Laboratory data

| composition | refractive index, measured |
|---|---|
| CaAl2Si2O8 (at 589 nm, anorthite, single value listed) | 1.5832 |
| (NH4)2PdCl4 (least principal value) | 1.544 |
| CaMg(CO3)2 (R-3, at 589 nm, dolomite, along c, 293 K) | 1.503 |
| H2O (P63/mmc, at 405 nm, ice Ih, relative to vacuum, along c, 270.15 K) | 1.3198 |
| CaSiO3 (P-1, at 589 nm, pseudowollastonite, least principal value) | 1.61 |
| Na2SO4(H2O)10 (at 589 nm, monoclinic, anisotropic crystal) | 1.396 |
| SiO2 (at 198 nm, α-quartz, in the basal plane, 298 K) | 1.6509 |
| PbS (long-wavelength limit, n infinity) | 4.17 |
| CsCe(SO4)2(H2O)4 (P21/c, at 435 nm, greatest principal value) | 1.56 |
| ZnS (F-43m, zincblende, average index) | 2.37 |
| Sn (Fd-3m, at 10000 nm, gray) | 4.1 |
| Os (polycrystal, at 2480 nm) | 2.41 |
| K (at 128 nm) | 0.964 |
| Na3VO4(H2O)10 (at 589 nm) | 1.5305 |
| Sr2B11O16(OH)5(H2O) (at 589 nm, veatchite, least principal value) | 1.551 |
| MgHPO4(H2O)7 (C2/c, at 589 nm, phosphorrösslerite, middle principal value) | 1.485 |